{"formula": "Fe(UO2)2(PO4)2(H2O)8 (bassetite)", "source": "measured", "unit cell": "a = 6.98 Å, b = 17.07 Å, c = 7.01 Å"}
{"formula": "Bi2O3 (bismite)", "source": "measured", "unit cell": "a = 7.48 Å, b = 8.14 Å, c = 5.83 Å"}
{"formula": "Se (hexagonal A8, 298 K)", "source": "measured", "unit cell": "a = 4.366 Å, c = 4.959 Å"}
{"formula": "GeSe0.95Te0.05 (cubic, 886 K)", "source": "measured", "unit cell": "a = 5.736 Å"}
{"formula": "Ho (P63/mmc, hcp, 293 K)", "source": "measured", "unit cell": "a = 3.564 Å, c = 5.631 Å"}
{"formula": "Ni3B (D0_11)", "source": "measured", "unit cell": "a = 5.216 Å, b = 6.618 Å, c = 4.392 Å"}
{"formula": "SrCo2Ti2Fe8O19 (P63/mmc, film, M-type hexaferrite, Co, Ti partly in R block, delta = 0.4)", "source": "measured", "unit cell": "a = 5.84 Å, c = 23.05 Å"}
{"formula": "InBi", "source": "measured", "unit cell": "a = 5.015 Å, c = 4.781 Å"}
{"formula": "EuFe0.5V0.5O3 (GdFeO3 type, Pbnm setting)", "source": "measured", "unit cell": "a = 5.37 Å, b = 5.598 Å, c = 7.675 Å"}
{"formula": "ZrO2 (P42/nmc, tetragonal, phase stable at 1170-2370 C)", "source": "measured", "unit cell": "a = 3.653 Å, c = 5.293 Å"}
{"formula": "Li1.25Al0.25Ti1.5O4 (Fd-3m, spinel)", "source": "measured", "unit cell": "a = 8.33 Å"}
{"formula": "CuB2O4 (I-42d, tetragonal)", "source": "measured", "unit cell": "a = 11.506 Å, c = 5.644 Å"}